| composition | bond length [Å], measured |
|---|---|
| MnPS3 (one of three inequivalent bond pairs in MS6 octahedron, for Mn-S) | 2.634 |
| DyCrO4 (I41/a, powder, scheelite, for Cr-O, 80 K) | 1.702 |